Values from experiment

Experiments find that MgO (373 K) has a density of 3570 kg/m³.

Experiment gives Fe3Al2(SiO4)3 (Ia-3d, almandine, 293 K) a density of 4325 kg/m³.

Experiment gives CuCr2O4 a density of 5400 kg/m³.

Experiments find that Th (α, 1000 K) has a density of 11400 kg/m³.

Experiments find that ThB4 (P4/mbm, ThB4 type) has a density of 8450 kg/m³.

Experiments find that Co (ε, hexagonal) has a density of 8800 kg/m³.

Experiment gives Bi (250 K) a density of 9820 kg/m³.

Experiment gives Ag (99.99% pure, 300 K) a density of 10490 kg/m³.

Experiments find that Ca5Al6O14 (Cmc21) has a density of 3067 kg/m³.

Experiments find that VB2 has a density of 5070 kg/m³.

Experiments find that Ca2Al2O5 (orthorhombic, prepared at 2500 MPa) has a density of 3480 kg/m³.

Experiment gives UO2 (700 K) a density of 10830 kg/m³.